Experimental results

Tl2MnAs2S5 (orthorhombic, synthetic) was studied experimentally, and its unit cell equals a = 15.34 Å, b = 7.61 Å, c = 16.65 Å.
LaCo4B (P6/mmm, CeCo4B type, 298 K) was studied experimentally, and its unit cell equals c = 6.88 Å.
CsIO4 (orthorhombic) was studied experimentally, and its unit cell equals a = 5.84 Å, b = 6.01 Å, c = 14.36 Å.
As measured, Mn2.5Ga (I4/mmm, powder, Al3Ti type, 300 K) is found to have a unit cell of a = 3.909 Å, c = 7.13 Å.
As measured, Fe2O3 (P4132, γ (maghemite)) is found to have a unit cell of a = 8.336 Å.
PH3 (cubic, 103 K) was studied experimentally, and its unit cell equals a = 6.32 Å.
As measured, NH4Sc(SO4)2 (P321, powder, trigonal, anhydrous alum type) is found to have a unit cell of a = 5.027 Å.
As measured, ZrAl3 (I4/mmm, ZrAl3 type (D0_23)) is found to have a unit cell of a = 4.01 Å, c = 17.29 Å.
Na0.6VSe2 (R3m, type I, Na0.55TiS2 type, 300 K) was studied experimentally, and its unit cell equals a = 3.482 Å, c = 22.207 Å.
As measured, BaHo0.5Nb0.5O3 (perovskite, cubic or pseudocubic cell) is found to have a unit cell of a = 4.216 Å.
As measured, Fe2.4Cr1.3MoSi (R phase, precipitate in steel, semi-quantitative composition) is found to have a unit cell of a = 10.83 Å, c = 19.15 Å.
Ca2SiO4 (powder, γ (calico-olivine)) was studied experimentally, and its unit cell equals a = 5.076 Å, b = 11.214 Å, c = 6.758 Å.
As measured, Ni5U (related to Cu2Mg type (C15)) is found to have a unit cell of a = 6.78 Å.
As measured, V2O5 (orthorhombic) is found to have a unit cell of b = 11.519 Å, c = 3.564 Å.
LiCaCrF6 (P-31c, LiCaAlF6 type) was studied experimentally, and its unit cell equals a = 5.095 Å, c = 9.72 Å.
As measured, Ni2PSn (powder, T5, Ni2PSn type) is found to have a unit cell of c = 5.088 Å.
As measured, PdO (tetragonal) is found to have a unit cell of c = 5.33 Å.
As measured, SiO2 (β-cristobalite) is found to have a unit cell of a = 7.138 Å.
Si0.263V0.737 (Pm-3n, A15) was studied experimentally, and its unit cell equals a = 4.726 Å.
As measured, LaCo5 is found to have a unit cell of c = 3.97 Å.
As measured, Al4SiC4 (hexagonal) is found to have a unit cell of a = 3.281 Å, c = 21.67 Å.
CaK2H4(P2O7)2 was studied experimentally, and its unit cell equals a = 7.17 Å, b = 19.99 Å, c = 9.33 Å.
As measured, Fe4N (γ', N-poor limit, 5.29 mass% N) is found to have a unit cell of a = 3.78 Å.
As measured, Cu9S5 (digenite, cubic) is found to have a unit cell of a = 27.85 Å.
Ti4AlN3 (hexagonal, 1367 K) was studied experimentally, and its unit cell equals a = 3.022 Å, c = 23.608 Å.
Mo5Si3 (I4/mcm, D8m) was studied experimentally, and its unit cell equals a = 9.643 Å, c = 4.91 Å.
As measured, SnBi6Te10 (trigonal, along c) is found to have a unit cell of c = 102.42 Å.
As measured, Co3AlC0.6 (cubic, fcc metal sublattice with interstitial C) is found to have a unit cell of a = 3.7 Å.
As measured, CuCe3SiS7 (hexagonal) is found to have a unit cell of c = 5.735 Å.
As measured, CaRh4Sb10.2Sn1.8 (Im-3, filled skutterudite) is found to have a unit cell of a = 9.271 Å.
CsN3 (body-centred tetragonal) was studied experimentally, and its unit cell equals c = 8.04 Å.
Ag3Sn was studied experimentally, and its unit cell equals a = 5.968 Å, b = 4.78 Å, c = 5.184 Å.